Experimental results

formula & method & unit cell \\
\hline
Pb4Sb6S13 (robinsonite, triclinic) & experiment & b = 17.64 Å \\
U6O17(H2O)10 (ianthinite) & experiment & a = 11.52 Å, b = 7.15 Å, c = 30.3 Å \\
Cr2S3 (trigonal) & experiment & a = 5.94 Å, c = 11.17 Å \\
Zn (η, hexagonal) & experiment & a = 2.66 Å, c = 4.93 Å \\